According to lab measurements, SiC (ceramic, alpha, sintered, 1273 K) has a Young's modulus of 378 GPa.
According to lab measurements, Au (approximate, sample dependent) has a Young's modulus of 79 GPa.
In the laboratory, EuPO4 (monazite) shows a Young's modulus of 158 GPa.
In the laboratory, AlN (ceramic, hot-pressed, 298 K) shows a Young's modulus of 345 GPa.
According to lab measurements, U (polycrystal, rolled in α phase at 600 C, 298 K) has a Young's modulus of 192 GPa.
In the laboratory, SiC (ceramic, α, sintered, secant modulus, not corrected for porosity, 1523 K) shows a Young's modulus of 345 GPa.
According to lab measurements, Pb has a Young's modulus of 22 GPa.
According to lab measurements, Cu (along [111], 293 K) has a Young's modulus of 192 GPa.
In the laboratory, Si (473 K) shows a Young's modulus of 161 GPa.
In the laboratory, Ag (drawn) shows a Young's modulus of 78.5 GPa.
According to lab measurements, Bi has a Young's modulus of 34.02 GPa.
In the laboratory, Zr (polycrystal, quasistatic, commercial heat-exchanger material, 325 K) shows a Young's modulus of 99 GPa.
In the laboratory, SiC (ceramic, hot-pressed commercial grade NC 203, measured density 3.31 g/cm3, 298 K) shows a Young's modulus of 443 GPa.
In the laboratory, Si (polycrystal, LPCVD polysilicon film, 470 nm thick) shows a Young's modulus of 151 GPa.
In the laboratory, Pb0.47Sn0.53Te (Fm-3m, 6.6e+19 carriers per cm³, NaCl type, along [111], 298 K) shows a Young's modulus of 40.2 GPa.
According to lab measurements, Be (hcp) has a Young's modulus of 313 GPa.
According to lab measurements, Al2O3 (along [001]) has a Young's modulus of 460 GPa.
According to lab measurements, Pd0.9286Al0.0345Ru0.0369 (polycrystal, fcc solid solution, annealed) has a Young's modulus of 145 GPa.
According to lab measurements, Sn has a Young's modulus of 53.8 GPa.
According to lab measurements, Ni (unmagnetised, soft, 293 K) has a Young's modulus of 199.5 GPa.
According to lab measurements, Pt (polycrystal, annealed, commercial purity) has a Young's modulus of 170 GPa.
According to lab measurements, Al (commercial purity, >99% Al, 298 K) has a Young's modulus of 70 GPa.
In the laboratory, Pd (annealed) shows a Young's modulus of 125 GPa.
According to lab measurements, Ag (hard) has a Young's modulus of 78.94 GPa.